[lab-measured] ZnGeP2 (I-42d, chalcopyrite, acceptor, thermal activation energy, for Se): defect level above the valence band = 0.4 eV
[lab-measured] Ge (donor, D+, for Co): defect level above the valence band = 0.081 eV
[lab-measured] GaAs (deep acceptor on Ga site, free energy of ionization extrapolated to 0 K, for Cr): defect level above the valence band = 0.81 eV
[lab-measured] Si (ion-implanted impurity, for Cu): defect level above the valence band = 0.53 eV
[lab-measured] Si (for Au): defect level above the valence band = 0.35 eV
[lab-measured] Si (hole trap, for interstitial boron-substitutional carbon pair (BiCs)): defect level above the valence band = 0.29 eV
[lab-measured] Cs3Sb (film, acceptor, approximate, for excess Sb, 300 K): defect level above the valence band = 0.5 eV
[lab-measured] Ge (acceptor, substitutional, dilute limit, for Al): defect level above the valence band = 0.0102 eV
[lab-measured] Si0.85Ge0.15 (+/0 transition, radiation-induced, p-type B-doped, for divacancy): defect level above the valence band = 0.14 eV
[lab-measured] Ge (dislocation-free crystal, for divacancy-hydrogen complex (V2H)): defect level above the valence band = 0.08 eV
[lab-measured] C (Fd-3m, diamond, substitutional acceptor, activation energy, for B): defect level above the valence band = 0.37 eV
[lab-measured] SiC (R3m, 15R, acceptor, for Ga): defect level above the valence band = 0.282 eV